Values from experiment

## Si (Fd-3m, diamond, longitudinal, 1.3 to 4.2 K)
Measured results
electron mass: 0.92 m_e

## SnSe2 (effective mass, n-type, uncertainty 0.2)
Measured results
electron mass: 0.4 m_e

## Si (bulk value, in units of m0, transverse)
Measured results
electron mass: 0.19 m_e

## InAs (density-of-states, 300 K)
Measured results
electron mass: 0.022 m_e

## Si (transport (conductivity) mass, 298 K)
Measured results
electron mass: 0.26 m_e

## InSb (cubic (Td))
Measured results
electron mass: 0.013 m_e

## AlAs (X minimum, longitudinal)
Measured results
electron mass: 1.1 m_e

## Cd0.32Hg0.68Te
Measured results
electron mass: 0.03 m_e

## PbSe (low temperature, transverse)
Measured results
electron mass: 0.049 m_e

## CdTe (density-of-states)
Measured results
electron mass: 0.11 m_e

## Bi2Te3 (film, single-crystal film, Te vacancies dominant at surface, surface electron-doped by adsorption, along Γ-M)
Measured results
electron mass: 0.81 m_e

## CdS (polaron, H parallel c, photon energy 3.68 meV, transverse, 3 K)
Measured results
electron mass: 0.16 m_e

## PtSb2 (Pa-3, pyrite, conductivity, single ellipsoid, 360 K)
Measured results
electron mass: 1.6 m_e

## Cd3As2 (density-of-states)
Measured results
electron mass: 0.046 m_e

## ZnS (zincblende and wurtzite not distinguished, 300 K)
Measured results
electron mass: 0.27 m_e

## Ge (290 K)
Measured results
electron mass: 0.17 m_e

## Mg2Si (density-of-states)
Measured results
electron mass: 0.46 m_e

## RbCl (polaron mass, low temperature)
Measured results
electron mass: 1.038 m_e

## PbSe (low temperature, transverse)
Measured results
electron mass: 0.04 m_e

## Ge (Fd-3m, diamond, transverse)
Measured results
electron mass: 0.0823 m_e

## CsI (Pm-3m, CsCl type, band mass, not polaron mass)
Measured results
electron mass: 0.42 m_e

## GaSb (300 K)
Measured results
electron mass: 0.041 m_e

## SiC (P63mc, 6H)
Measured results
electron mass: 0.69 m_e

## GaN (hexagonal)
Measured results
electron mass: 0.2 m_e

## SnO2 (approximate value)
Measured results
electron mass: 0.35 m_e

## CdTe (along [111], 1.8 K)
Measured results
electron mass: 0.095 m_e

## Cd3As2 (amorphous, film, 4.6e+18 carriers per cm³, cyclotron mass, low temperature)
Measured results
electron mass: 0.08 m_e

## Ga0.47In0.53As
Measured results
electron mass: 0.041 m_e

## InSb (n-type, band-edge mass extrapolated to zero field, 77 K)
Measured results
electron mass: 0.0145 m_e

## GaSe (indirect-gap conduction band minimum, in the basal plane)
Measured results
electron mass: 0.5 m_e

## CdTe (cubic)
Measured results
electron mass: 0.093 m_e

## AlSb
Measured results
electron mass: 0.33 m_e